Zn3V2TeO10 possesses a band gap of about 2.96 eV.

Cu2Te (E_g = 1.04 eV) is a semiconductor.